Experimental results

composition, source, defect level below the conduction band [eV]
"GaP (one-electron center, for O, 0 K)", measured, 0.9
"GaAs (acceptor, substitutional, Ga site uncertain, for Mo)", measured, 0.81
"Si (substitutional double donor, first ionization (0/+), for S)", measured, 0.32
"Si (0/- transition, hydrogenated Ag-doped p-Si, for AgH1 complex)", measured, 0.45
"Si (electron trap, neutron-irradiated float-zone, persists to 425 C anneal, for five-fold vacancy)", measured, 0.46
"Si (interstitial, for B)", measured, 0.45
"GaAs (Cr2+ to Cr3+ transition, Cr2+ initial state, below Gamma-point band edge, for Cr, 2 K)", measured, 0.8
"Si (acceptor, substitutional, for Rh)", measured, 0.32
"Ge (acceptor, for Mn)", measured, 0.35
"Si (double donor, (0/+) level, emission energy, average over donor family, for oxygen thermal donor)", measured, 0.07
Si (for Ni), measured, 0.06
"Si (double donor, singly ionized (+/2+), isolated substitutional, for Se)", measured, 0.59
"Si (ion-implanted, for Pb)", measured, 0.17
"GaAs (acceptor, EL1, for Cr)", measured, 0.61
"Si (donor, pair axis <111>, for Mn-Al pair)", measured, 0.45
"GaN (deep acceptor, n-type material, for N split interstitial)", measured, 1
"Si (-/0 transition, for self-interstitial)", measured, 0.39
"Si (double acceptor, -/--, enthalpy, for divacancy, 105 to 155 K)", measured, 0.23
GaN (for N interstitial), measured, 0.89
"Si (charge transition (-/0), for vacancy-phosphorus complex)", measured, 0.43
"GaN (attributed to substitutional C, for C)", measured, 2.6
"Si (second level of iron-boron pair, for FeB pair)", measured, 0.29
"GaP (donor, for S)", measured, 0.11
"GaP (isoelectronic electron trap, ground state, in complex with Cu acceptor, for NN1 nitrogen pair)", measured, 0.13
"SiC (film, 4H, acceptor, n-type epilayer, electron irradiated and annealed, for C vacancy (Z1/Z2 centre))", measured, 0.68
"Si (gamma-irradiated n-type, for divacancy)", measured, 0.21
GaN (for Mg-related defect), measured, 0.6
"Lu3Al5O12 (Ia-3d, garnet, electron trap, Ce-doped crystal, TSL peak at 142 K, for Lu on Al antisite)", measured, 0.29
"GaP (deep donor, neutral one-electron centre, P site, photoionization threshold, for O)", measured, 0.9
"In0.05Ga0.95As (film, electron trap, n-type relaxed MBE layer on GaAs, for EL2 defect)", measured, 0.8
"Si (acceptor, plastically deformed crystal, attributed to edge-component dislocation cores, for dislocation)", measured, 0.43
"Ge (double acceptor, A2- state, for Ni)", measured, 0.3